Laboratory data

Task: give the experimental result for Al2O3 (ceramic, 99.9% alumina).
Answer: Young's modulus 375 GPa

Q: What Young's modulus has been measured for Be (298 K)?
A: 300 GPa.

Q: What Young's modulus has been measured for SiO2 (amorphous, fused silica, 70 K)?
A: 70 GPa.

Task: give the experimental result for AuSn2.
Answer: Young's modulus 103 GPa

Task: give the experimental result for SiO2 (amorphous).
Answer: Young's modulus 72.4 GPa

Task: give the experimental result for BaF2 (polycrystal, cubic, polycrystal average from single-crystal data, 293 K).
Answer: Young's modulus 65 GPa

Task: give the experimental result for Bi (R-3m).
Answer: Young's modulus 33.8 GPa

Task: give the experimental result for Al2O3 (ceramic, hot-pressed, 293 K).
Answer: Young's modulus 370.7 GPa

Q: What Young's modulus has been measured for Ni (polycrystal, soft)?
A: 206.84 GPa.

Q: What Young's modulus has been measured for CaCO3 (polycrystal, compacted powder, extrapolated to zero porosity)?
A: 88.3 GPa.

Q: What Young's modulus has been measured for CaF2 (fluorite, along [100])?
A: 144.2 GPa.

Task: give the experimental result for Ta2O5 (film, thin coating, possible substrate influence).
Answer: Young's modulus 108 GPa

Task: give the experimental result for Mo (Hill average from single-crystal stiffnesses, 77 K).
Answer: Young's modulus 326.9 GPa

Task: give the experimental result for C (amorphous, film, diamond-like carbon, sputtered at 500 C, 300 W, on Al).
Answer: Young's modulus 130.5 GPa

Task: give the experimental result for SiO2 (amorphous, fused silica).
Answer: Young's modulus 69.2 GPa

Q: What Young's modulus has been measured for Ar (solid, Hill average of single-crystal elastic constants, 76.8 K)?
A: 2.6 GPa.

Q: What Young's modulus has been measured for Fe0.938Si0.062 (3.2 wt% Si, along [111], 298 K)?
A: 295 GPa.

Task: give the experimental result for W (single-crystal wire, 0.9 mm diameter, nearly isotropic).
Answer: Young's modulus 386.38 GPa

Q: What Young's modulus has been measured for Si3N4 (whisker)?
A: 387 GPa.

Task: give the experimental result for Cr (Im-3m, bcc, approximate, commercially pure metal, 1366 K).
Answer: Young's modulus 207 GPa

Task: give the experimental result for Mo0.72Re0.28 (Im-3m, bcc, nominal Mo-43Re by weight).
Answer: Young's modulus 347 GPa

Task: give the experimental result for InAs (along [100]).
Answer: Young's modulus 51.8 GPa

Task: give the experimental result for Cu0.903Zn0.097 (10 wt% Zn).
Answer: Young's modulus 125 GPa

Task: give the experimental result for Ca3(PO4)2 (ceramic, hexagonal).
Answer: Young's modulus 100 GPa